Experimental results

## Pb3ZnNb2O9 (perovskite, may be a minimum value from hysteresis loops, 298 K)
Experimental results
spontaneous polarisation: 24 μC/cm²

## BaZnF4 (BaMnF4 type, along a, 300 K)
Experimental results
spontaneous polarisation: 9.7 μC/cm²

## NaNbO3 (ferroelectric phase below -200 C, approximate, along b)
Experimental results
spontaneous polarisation: 12 μC/cm²

## Bi2FeCrO6 (film, along [001], 77 K)
Experimental results
spontaneous polarisation: 60 μC/cm²

## K6Li4Nb10O30 (298 K)
Experimental results
spontaneous polarisation: 25 μC/cm²

## BaAl1.4Li0.6O2.8F1.2 (296 K)
Experimental results
spontaneous polarisation: 0.1 μC/cm²

## LiNbO3 (given as uncompensated surface polarization charge density, along c)
Experimental results
spontaneous polarisation: 71 μC/cm²